[measured] CaCO3 (calcite): Vickers hardness = 115 kgf/mm²
[measured] ZrC (Fm-3m, NaCl type): Vickers hardness = 2830 kgf/mm²
[measured] TiO2 (ceramic, rutile, HV 0.5, fully dense): Vickers hardness = 880 kgf/mm²
[measured] Ti0.922Fe0.043Al0.035 (β, quenched from beta field, composition converted from nominal wt%): Vickers hardness = 370 kgf/mm²
[measured] Mg70Ca10Al20 (amorphous, rapidly quenched ribbon): Vickers hardness = 199 kgf/mm²
[measured] MgO: Vickers hardness = 745 kgf/mm²
[measured] HfB2 (P6/mmm, AlB2 type): Vickers hardness = 2900 kgf/mm²
[measured] Al2O3 (ceramic, HV 0.5 load): Vickers hardness = 2000 kgf/mm²
[measured] Al2O3 (α): Vickers hardness = 2370 kgf/mm²
[measured] BN (cubic): Vickers hardness = 4800 kgf/mm²
[measured] Th (fcc): Vickers hardness = 35 kgf/mm²
[measured] Pt0.678Rh0.322 (20 wt% Rh, 293 K): Vickers hardness = 110 kgf/mm²